Values from experiment

Researchers measured KMn0.933Co0.067F3 and found that its Néel temperature is 93 K. Researchers measured MnO and found that its Néel temperature is 118 K. When ErH2 (Fm-3m, fluorite type, incommensurate order; hydride or deuteride not distinguished) is measured, the Néel temperature is 2.3 K. Researchers measured Ba2TmRuO6 (double perovskite) and found that its Néel temperature is 42 K. Researchers measured Ru2MnGa (L21) and found that its Néel temperature is 15 K. When ErBa2Cu3O6.9 (orthorhombic, rare-earth moment ordering, oxygen content approximate) is measured, the Néel temperature is 0.6 K. When V3O7 is measured, the Néel temperature is 5 K.